Values from experiment

According to lab measurements, Cs (polycrystal, 200 K) has a resistivity of 12 μΩ cm.

In the laboratory, HfB2 (probably sintered sample, 298 K) shows a resistivity of 16 μΩ cm.

In the laboratory, Be (250 K) shows a resistivity of 2.4 μΩ cm.

According to lab measurements, Ag (conductivity, electrolytic, 90 K) has a resistivity of 0.39 μΩ cm.